Mo (polycrystal, mean desorption energy from Arrhenius fit of surface lifetime, per adatom, for F, 1350 to 1830 K) | experimental | heat of adsorption 4.63 eV
Cu (film, surface cleanliness not verified spectroscopically, for C2H2) | experimental | heat of adsorption 0.8 eV